Table 8. Band gap of some solids
Material	E_g (eV)
CuSbS2	1.5
Si2Sb2Te5	0.62